formula & method & density [g/cm³] \\
\hline
K2SO4 (Pnma, arcanite, synthetic, calculated from X-ray cell) & experiment & 2.66 \\
Al23O27N5 (Fd-3m, cubic) & experiment & 3.713 \\
Al2O3 (fibre, given as specific gravity) & experiment & 3.95 \\
Mn2(OH)3Cl (kempite, orthorhombic, specific gravity of mineral) & experiment & 2.94 \\
CsCdCl3 (P63/mmc) & experiment & 3.96 \\
NpO2 & experiment & 11.11 \\
Na2SO3(H2O)7 (monoclinic) & experiment & 1.561 \\
Cu(IO3)2(H2O) (triclinic) & experiment & 4.872 \\